Reported measurements

Measurements on Na4Ca(PO3)6 (at 589 nm, greatest principal value) yield a refractive index of 1.581.
Measurements on MgSiF6(H2O)6 (at 589 nm, middle principal value) yield a refractive index of 1.3439.
By experiment, one obtains for TiO2 (powder, anatase) a refractive index of 2.55.
By experiment, one obtains for Ge (film, at 2000 nm, listed at 303 K, probably substrate temperature) a refractive index of 4.01.
By experiment, one obtains for KUO2VO4 (at 589 nm, least principal value) a refractive index of 1.71.
Measurements on MnFeSiO4 (Pnma, at 589 nm, olivine, least principal value) yield a refractive index of 1.8.
By experiment, one obtains for MgAlBO4 (at 589 nm, sinhalite, greatest principal value) a refractive index of 1.71.
By experiment, one obtains for Al2O3 (film, at 550 nm) a refractive index of 1.65.